Reported measurements

[measured] Mn2Mo(CN)8(H2O)8 (polycrystal, Curie-Weiss fit, paramagnetic state): Curie-Weiss temperature = -6.1 K
[measured] NdRu2Si2: Curie-Weiss temperature = -6 K
[measured] Ti0.333Fe0.242Al0.425: Curie-Weiss temperature = -20 K
[measured] CeCu2Si2 (approximate, from high-temperature susceptibility): Curie-Weiss temperature = -150 K
[measured] YbPt2Si2: Curie-Weiss temperature = -180 K
[measured] Eu0.2Nd0.8O0.2N0.8 (Fm-3m, NaCl type): Curie-Weiss temperature = -29 K
[measured] Mn27Si47 (fitted over 50-110 K, possible second-phase effects): Curie-Weiss temperature = 38 K
[measured] KFe4Sb12 (Im-3, filled skutterudite): Curie-Weiss temperature = 85 K
[measured] NdTi2Al20 (Fd-3m, CeCr2Al20 type, fit above 200 K, along [110]): Curie-Weiss temperature = -65 K
[measured] Gd10Cl18C4: Curie-Weiss temperature = -32 K
[measured] FeGe2 (I4/mcm): Curie-Weiss temperature = -510 K
[measured] Fe0.28TaS2 (along c): Curie-Weiss temperature = 90 K
[measured] UCu5 (F-43m, polycrystal, UNi5 type, as-cast, fit with constant term): Curie-Weiss temperature = -75 K
[measured] CeAl3 (high-temperature Curie-Weiss fit): Curie-Weiss temperature = -46 K
[measured] YbNi2B2C (Curie-Weiss fit above 150 K, along c): Curie-Weiss temperature = -64 K
[measured] Co (fit over 1514-1576 K): Curie-Weiss temperature = 1420 K
[measured] Au0.87Fe0.13 (quenched spin-glass alloy, Curie-Weiss fit just above T0): Curie-Weiss temperature = 40 K
[measured] TbSb (Fm-3m, NaCl type): Curie-Weiss temperature = -14 K
[measured] Gd (α, along c): Curie-Weiss temperature = 317 K
[measured] GdP (Fm-3m, NaCl type): Curie-Weiss temperature = 2 K
[measured] RbMnF4(H2O) (C2/c): Curie-Weiss temperature = -58 K
[measured] UPd2Al3: Curie-Weiss temperature = -47 K
[measured] GdBa2Cu3O7 (orthorhombic 1-2-3): Curie-Weiss temperature = -13 K
[measured] TlCrTe2 (powder): Curie-Weiss temperature = 91 K
[measured] UO2: Curie-Weiss temperature = -185 K
[measured] MnVO3 (MnVO3 I, triclinic distorted ilmenite): Curie-Weiss temperature = -430 K
[measured] DyBa2Cu3O7 (ceramic, normal state, 315 mT, oxygen content given only as O(9-y)): Curie-Weiss temperature = -9 K
[measured] MnS (fcc cation lattice): Curie-Weiss temperature = -528 K
[measured] Ag0.906Mn0.094 (approximate high-temperature Curie-Weiss fit, 423 to 923 K): Curie-Weiss temperature = 51 K
[measured] MnO (rock-salt): Curie-Weiss temperature = -610 K
[measured] CoVO3 (triclinic distorted ilmenite): Curie-Weiss temperature = -22 K
[measured] MnCo0.96Zr0.04Ge (P63/mmc, hexagonal Ni2In-type): Curie-Weiss temperature = 280 K